Laboratory data

composition & method & cohesive energy [kcal/mol] \\
\hline
Os (298 K) & experiment & 189 \\
Ti (heat of atomization at 298 K, 298 K) & experiment & 113 \\
Gd (P63/mmc, hcp, heat of sublimation) & experiment & 96 \\
Hf (heat of atomisation) & experiment & 150 \\
Ho (enthalpy of sublimation at 298 K, 298 K) & experiment & 72 \\
Cs (heat of sublimation, 298 K) & experiment & 19 \\
Nb (298 K) & experiment & 175 \\
Cs (at 0 K) & experiment & 19 \\